Laboratory data

Measurements on CaF2 (cubic, 298 to 1273 K) yield a linear thermal expansion coefficient of 25 10⁻⁶/K. By experiment, one obtains for Mg (100 K) a linear thermal expansion coefficient of 15 10⁻⁶/K. Measurements on LiAlSiO4 (β-eucryptite, Al/Si disordered, along c, 20 to 298 K) yield a linear thermal expansion coefficient of -8.53 10⁻⁶/K. Measurements on Pb (Fm-3m, A1) yield a linear thermal expansion coefficient of 27 10⁻⁶/K. By experiment, one obtains for ZnSe (polycrystal, CVD) a linear thermal expansion coefficient of 7.8 10⁻⁶/K. Measurements on Cr2GeC (along c, 298 to 1073 K) yield a linear thermal expansion coefficient of 17 10⁻⁶/K. Measurements on SiC (average value) yield a linear thermal expansion coefficient of 3.7 10⁻⁶/K. By experiment, one obtains for Fe2(MoO4)3 (Pbcn, orthorhombic Sc2(WO4)3 type, average linear, 823 to 1023 K) a linear thermal expansion coefficient of 1.34 10⁻⁶/K. Measurements on Al2O3 (ceramic, α, translucent, 0.9 wt% MgO) yield a linear thermal expansion coefficient of 8.8 10⁻⁶/K. Measurements on PrBaCoCuO5 (P4/mmm, ceramic, tetragonal double perovskite, oxygen content 5+delta, delta not stated; mean value in air-sintered sample, 298 to 1173 K) yield a linear thermal expansion coefficient of 17.4 10⁻⁶/K. Measurements on Ce0.85Sm0.15O1.925 (ceramic, 298 to 1273 K) yield a linear thermal expansion coefficient of 12.7 10⁻⁶/K. Measurements on In (average over axes, 400 K) yield a linear thermal expansion coefficient of 39.9 10⁻⁶/K. Measurements on Mn0.810Ni0.190 (well-annealed alloy, 400 K) yield a linear thermal expansion coefficient of 34.8 10⁻⁶/K. Measurements on Al2O3 (R-3c, α (corundum), along c, 273 to 400 K) yield a linear thermal expansion coefficient of 6.26 10⁻⁶/K. Measurements on Th (500 K) yield a linear thermal expansion coefficient of 12.5 10⁻⁶/K. By experiment, one obtains for Os (in the basal plane, 323 K) a linear thermal expansion coefficient of 4 10⁻⁶/K. Measurements on Zn (polycrystal, hot-rolled, transverse to rolling direction, 0.08% Pb, 273 to 373 K) yield a linear thermal expansion coefficient of 23 10⁻⁶/K. By experiment, one obtains for Cr (573 K) a linear thermal expansion coefficient of 9.1 10⁻⁶/K. By experiment, one obtains for Ba (350 K) a linear thermal expansion coefficient of 18 10⁻⁶/K. By experiment, one obtains for Cu (polycrystal, commercially pure, 293 to 573 K) a linear thermal expansion coefficient of 17.64 10⁻⁶/K. By experiment, one obtains for Lu2O3 (approximate, one value for several rare-earth oxides, 933 to 1803 K) a linear thermal expansion coefficient of 9.4 10⁻⁶/K. By experiment, one obtains for ThO2 (100 to 273 K) a linear thermal expansion coefficient of 5.32 10⁻⁶/K. Measurements on Cr (10 K) yield a linear thermal expansion coefficient of 0.035 10⁻⁶/K. Measurements on Ti (293 to 1073 K) yield a linear thermal expansion coefficient of 9.9 10⁻⁶/K. Measurements on Au0.398Pt0.602 (composition converted from wt%, 673 K) yield a linear thermal expansion coefficient of 11.06 10⁻⁶/K. Measurements on LaYO3 (doped with 10 mol% Sr, dry air) yield a linear thermal expansion coefficient of 11.1 10⁻⁶/K. Measurements on SiO2 (amorphous, fused quartz, 99.8% silica) yield a linear thermal expansion coefficient of 0.55 10⁻⁶/K. By experiment, one obtains for Ca2Al2FeSi3O12(OH) (epidote, from principal values, along c, 298 K) a linear thermal expansion coefficient of 10.1 10⁻⁶/K. Measurements on Tb (average over crystal axes, 500 K) yield a linear thermal expansion coefficient of 9.5 10⁻⁶/K. Measurements on Mg (in the basal plane, 293 to 473 K) yield a linear thermal expansion coefficient of 26.6 10⁻⁶/K. Measurements on Pt (1393 to 1973 K) yield a linear thermal expansion coefficient of 14.2 10⁻⁶/K. By experiment, one obtains for Al2O3 (ceramic, 99% alumina, density 3.7 g/cm3, 298 K) a linear thermal expansion coefficient of 5.9 10⁻⁶/K.